Values from experiment

Experiments find that TiB2 (ceramic, load 5 N, 96% dense, high-pressure sintered from 400 nm powder, 1173 K) has a Vickers hardness of 9.1 GPa.